Laboratory data

When WO2.90 (298 K) is measured, the formation enthalpy is -818.94 kJ/mol.
Researchers measured ThCl4(H2O)7 (298 K) and found that its formation enthalpy is -3373 kJ/mol.
Researchers measured TeCl4 (298.15 K) and found that its formation enthalpy is -320.8 kJ/mol.
When NbSi2 is measured, the formation enthalpy is -125.6 kJ/mol.
Researchers measured Mn2(SO4)3 (amorphous, 298 K) and found that its formation enthalpy is -2768 kJ/mol.
Researchers measured MoCl5 (monoclinic, 298 K) and found that its formation enthalpy is -528 kJ/mol.
Researchers measured Mg3(AsO4)2 (298 K) and found that its formation enthalpy is -3091.3 kJ/mol.
Researchers measured TiO2 (I41/amd, anatase, 298 K) and found that its formation enthalpy is -938.92 kJ/mol.
Researchers measured CaSO4(H2O)2 (298 K) and found that its formation enthalpy is -2024 kJ/mol.
Researchers measured SbCl3 (orthorhombic) and found that its formation enthalpy is -383 kJ/mol.
When Mg7Si8O22(OH)2 (anthophyllite, 298.15 K) is measured, the formation enthalpy is -12069 kJ/mol.
When TiBr2 (CdI2 type) is measured, the formation enthalpy is -397 kJ/mol.